According to lab measurements, Si (Fd-3m, diamond, density-of-states average) has a hole mass of 0.55 m_e.

In the laboratory, Sn (Fd-3m, α, light holes) shows a hole mass of 0.06 m_e.

According to lab measurements, Si (approximate, anisotropy ignored, light holes) has a hole mass of 0.16 m_e.

In the laboratory, InSb (along heavy [100]) shows a hole mass of 0.34 m_e.